MnSb₂S₄ possesses a bandgap of 1.0 eV. The accepted value for the bandgap of dimanganese trioxide (Mn₂O₃) is about 0.45 eV.